{"formula": "C (diamond, 300 K)", "source": "measured", "thermal conductivity [W/(cm K)]": 19.5}
{"formula": "Al (99.5% purity, 373.15 K)", "source": "measured", "thermal conductivity [W/(cm K)]": 2.15}
{"formula": "SiC (P63mc, 4H, heavily nitrogen-doped n+ substrate, along c, 298 K)", "source": "measured", "thermal conductivity [W/(cm K)]": 3.3}
{"formula": "Cr (Im-3m, bcc, 295 K)", "source": "measured", "thermal conductivity [W/(cm K)]": 0.86}
{"formula": "C (graphite, in the basal plane, 1000 K)", "source": "measured", "thermal conductivity [W/(cm K)]": 5.3}
{"formula": "GaAs (F-43m, zincblende, lattice part, 298 K)", "source": "measured", "thermal conductivity [W/(cm K)]": 0.55}
{"formula": "Cr2O3 (solid near its melting point)", "source": "measured", "thermal conductivity [W/(cm K)]": 0.04}
{"formula": "FeSi (along [210], 573 K)", "source": "measured", "thermal conductivity [W/(cm K)]": 0.098}
{"formula": "Zn (273 K)", "source": "measured", "thermal conductivity [W/(cm K)]": 1.2}
{"formula": "Y3Al5O12 (Ia-3d, garnet, approximate value)", "source": "measured", "thermal conductivity [W/(cm K)]": 0.11}
{"formula": "La (273 K)", "source": "measured", "thermal conductivity [W/(cm K)]": 0.13}
{"formula": "Si (90 K)", "source": "measured", "thermal conductivity [W/(cm K)]": 10}
{"formula": "Mg2Si (polycrystal, grain size 86 nm, 303 K)", "source": "measured", "thermal conductivity [W/(cm K)]": 0.039}
{"formula": "Dy (provisional value, in the basal plane, 298.2 K)", "source": "measured", "thermal conductivity [W/(cm K)]": 0.103}
{"formula": "ZrO2 (ceramic, 8-10% porosity, slip-cast and fired, 1283.2 K)", "source": "measured", "thermal conductivity [W/(cm K)]": 0.0197}
{"formula": "Si (doping about 1e17 cm-3, 300 K)", "source": "measured", "thermal conductivity [W/(cm K)]": 1.5}